Measured properties

## Ge (cubic, elastic, 0 K)
Experimental results
Debye temperature: 373.36 K

## Ca0.9Sr0.1F2 (diffraction)
Experimental results
Debye temperature: 399 K

## Zn (along c, diffraction)
Experimental results
Debye temperature: 169 K

## GaAs (referred to 0 K)
Experimental results
Debye temperature: 344 K

## Pb (fcc)
Experimental results
Debye temperature: 88 K

## Hg (solid, from specific heat near T = half the Debye temperature, calorimetric)
Experimental results
Debye temperature: 100 K

## Tl2Ba2CuO6 (calorimetric)
Experimental results
Debye temperature: 240 K

## Cu (fit to heat capacity over wide temperature range, calorimetric)
Experimental results
Debye temperature: 309 K

## Ba8Pt2.7Ge41.7 (type-I clathrate, from thermal conductivity)
Experimental results
Debye temperature: 230 K

## Mn (calorimetric)
Experimental results
Debye temperature: 412 K

## As (from low-temperature heat capacity, calorimetric)
Experimental results
Debye temperature: 282 K

## C (Fd-3m, diamond, calorimetric, 0 K)
Experimental results
Debye temperature: 2219 K

## Pb (fitted near half the Debye temperature, calorimetric)
Experimental results
Debye temperature: 86 K

## Mg (average value)
Experimental results
Debye temperature: 330 K

## Ti2O3 (R-3c, α-Al2O3 type (trigonal), from Hill average moduli, elastic, 300 K)
Experimental results
Debye temperature: 689.6 K

## Ru23Rh6Mo19Zr10 (I-43m, α-Mn type, calorimetric)
Experimental results
Debye temperature: 336 K

## ZnTe
Experimental results
Debye temperature: 220 K

## ZnF2 (P42/mnm, rutile, from Hill average sound velocities at room temperature, elastic, 296 K)
Experimental results
Debye temperature: 416.7 K

## Pb (Bloch-Grüneisen characteristic temperature from resistivity fit, resistivity)
Experimental results
Debye temperature: 86 K

## RbI (from heat capacity at T near half theta, calorimetric)
Experimental results
Debye temperature: 115 K

## C (Fd-3m, diamond, from data near half the Debye temperature, calorimetric)
Experimental results
Debye temperature: 2200 K

## NaAlSi2O6 (jadeite, elastic)
Experimental results
Debye temperature: 719 K

## Cs (calorimetric)
Experimental results
Debye temperature: 43 K

## C (Fd-3m, diamond, low-temperature limit, from T^3 law, calorimetric)
Experimental results
Debye temperature: 2230 K